As measured, PbZrO3 (ceramic, approximate value, low field, antiferroelectric state, 298 K) is found to have a static permittivity of 100.
Al2O3 (ceramic, at 1 MHz, sintered substrate with a few % sintering aid) was studied experimentally, and its static permittivity equals 8.5.
Sr(Eu0.5Ta0.5)O3 (ceramic, perovskite, microwave frequency) was studied experimentally, and its static permittivity equals 30.
LiF (cubic) was studied experimentally, and its static permittivity equals 9.
Bi4Ge3O12 (cubic, clamped) was studied experimentally, and its static permittivity equals 16.
Al2O3 (ceramic, 99% pure, at 1 MHz, 298 K) was studied experimentally, and its static permittivity equals 9.2.
SiO2 (quartz, approximate, in the basal plane, 298 K) was studied experimentally, and its static permittivity equals 4.3.
As measured, Ta2O5 (film, wet-chemically formed film) is found to have a static permittivity of 25.